Laboratory data

Experiment gives NiSO4 a Curie-Weiss temperature of -79 K.